Experimental results

Pd0.603Ag0.397 | lab-measured | density 11.4 g/cm³
Cu6(Si6O18)(H2O)6 (R-3, dioptase, calculated from X-ray cell) | lab-measured | density 3.296 g/cm³
CaCN2 (trigonal, 293 K) | lab-measured | density 2.29 g/cm³
CuIn3Te5 (F-43m, sphalerite, experimental, not X-ray) | lab-measured | density 5.94 g/cm³
Pu5Pt3 (P63/mcm, Mn5Si3 type) | lab-measured | density 15.4 g/cm³
RbSn2(PO4)3 (R-3, NASICON type, X-ray density, 298 K) | lab-measured | density 4.187 g/cm³
AlB12 (whisker) | lab-measured | density 2.6 g/cm³
Ca2Al2SiO2(OH)10(H2O)2.25 (R-3m, strätlingite, measured specific gravity) | lab-measured | density 1.9 g/cm³
Pb2O3 (298 K) | lab-measured | density 10.05 g/cm³
WBr3O | lab-measured | density 5.87 g/cm³
K3.676Na0.286Ca0.099Al4.254Fe0.014Si11.759O32 (orthoclase, natural mineral) | lab-measured | density 2.5632 g/cm³
K4I2O9 (298 K) | lab-measured | density 3.7 g/cm³
PbTeO3 (tetragonal, calculated from X-ray cell) | lab-measured | density 7.531 g/cm³
ZnS | lab-measured | density 4 g/cm³
Ge | lab-measured | density 5.308 g/cm³
Al (Fm-3m, fcc, 293 K) | lab-measured | density 2.71 g/cm³
Lu2O3 (powder) | lab-measured | density 9.4 g/cm³
NH4HCO3 (Pccn, teschemacherite) | lab-measured | density 1.57 g/cm³
CdNd2Se4 (I-43d, Th3P4 type) | lab-measured | density 6.77 g/cm³
Cu7Te5 (rickardite, measured specific gravity, natural mineral) | lab-measured | density 7.54 g/cm³
BaMn2Fe16O27 (P63/mmc, W-type hexaferrite, X-ray density) | lab-measured | density 5.31 g/cm³
BeSiN2 (P63mc, wurtzite) | lab-measured | density 3.24 g/cm³
InCl | lab-measured | density 4.2 g/cm³
Ba4.13Na1.74Nb10O30 | lab-measured | density 5.413 g/cm³
Fe0.592Ni0.408 | lab-measured | density 8.07 g/cm³
PbCrO4 (crocoite) | lab-measured | density 6 g/cm³
K2S2O5 (298 K) | lab-measured | density 2.3 g/cm³
Ca3Mn(SO4)2(OH)6(H2O)3 (P-62c, despujolsite, measured specific gravity) | lab-measured | density 2.46 g/cm³
Al (EC grade, from specific gravity, 293 K) | lab-measured | density 2.703 g/cm³
Gd (P63/mmc, hcp) | lab-measured | density 7.948 g/cm³
PrH3 | lab-measured | density 5.813 g/cm³
CoAsS (cobaltite) | lab-measured | density 6.33 g/cm³